Values from experiment

Experiment gives Hf0.67Y0.33O1.835 (fluorite, 298 K) a Poisson's ratio of 0.27. Experiment gives Ce0.9Fe3.5Co0.5Sb12 (polycrystal, wet-milled powder) a Poisson's ratio of 0.242. Experiment gives Si (polycrystal, polysilicon) a Poisson's ratio of 0.22. Experiments find that Sn (298 K) has a Poisson's ratio of 0.35. Experiments find that SiC (ceramic, hot-pressed armor grade SiC-N, mixed 6H, 15R, 3C polytypes) has a Poisson's ratio of 0.165. Experiments find that Si3N4 (ceramic, hot isostatically pressed, mean over range, 300 to 1260 K) has a Poisson's ratio of 0.27. Experiments find that Dy has a Poisson's ratio of 0.238. Experiment gives KCl (isotropic average from elastic constants, 700 K) a Poisson's ratio of 0.285. Experiments find that SiC (ceramic, sintered) has a Poisson's ratio of 0.19. Experiments find that MgO (derived from single-crystal elastic constants) has a Poisson's ratio of 0.171. Experiment gives CrCoNi (polycrystal, fcc) a Poisson's ratio of 0.32. Experiment gives WC (298 K) a Poisson's ratio of 0.22. Experiment gives MgO (ceramic, approximate, 298 K) a Poisson's ratio of 0.17. Experiment gives Bi2S2.52Se0.29Cl0.19 (polycrystal, orthorhombic, >90% dense, textured, 298 K) a Poisson's ratio of 0.23. Experiments find that Si3N4 (ceramic, β, hot-pressed with Y2O3 additive, polished, from (323) reflection) has a Poisson's ratio of 0.304. Experiments find that Si3N4 (amorphous, film, LPCVD) has a Poisson's ratio of 0.27. Experiments find that SiC (ceramic, typical value) has a Poisson's ratio of 0.2. Experiment gives NaF (Fm-3m) a Poisson's ratio of 0.24. Experiment gives C (Fd-3m, diamond, natural) a Poisson's ratio of 0.07. Experiments find that TlBr (Pm-3m, CsCl type, Hill average of single-crystal constants, 298 K) has a Poisson's ratio of 0.323. Experiments find that Be (P63/mmc, hcp) has a Poisson's ratio of 0.024. Experiments find that CaF2 (cubic) has a Poisson's ratio of 0.28. Experiments find that Tm (hcp) has a Poisson's ratio of 0.217. Experiments find that Al2O3 (ceramic, sintered) has a Poisson's ratio of 0.22.